formula & method & work of adhesion [J/m²] \\
\hline
C (diamond, liquid metal, with Cu) & experiment & 0.23 \\
C (diamond, liquid metal, with Mn, 1518 K) & experiment & 2.86 \\
Al2O3 (R-3c, (0001) face, α, liquid metal, in Ar, with Mn) & experiment & 1.19 \\
C (Fd-3m, diamond, liquid metal, with Pb, 1273 K) & experiment & 0.265 \\